Reported measurements

Ba2PrTaO6 (ceramic, microwave frequency) by measurement -> static permittivity 38.5
SrTiO3 (film, thin film by excimer laser deposition, 298 K) by measurement -> static permittivity 140
(Pb0.94Sr0.06)(Ti0.47Zr0.53)O3 (ceramic, perovskite, poled ceramic, perpendicular to poling axis, constant stress, in the basal plane, 298 K) by measurement -> static permittivity 1475
BaTi4O9 (ceramic, microwave, dielectric resonator material) by measurement -> static permittivity 39
PbTe (paraelectric; small-field value at 77 K about twice as large, 300 K) by measurement -> static permittivity 400
Na0.5K0.5NbO3 (poled, along polarisation (0° cut)) by measurement -> static permittivity 306
Ba2NaNb5O15 (effective value for high-frequency thickness-mode transducer, along c) by measurement -> static permittivity 32
Y2BaCu0.8Mg0.2O5 (ceramic, microwave frequency) by measurement -> static permittivity 9.5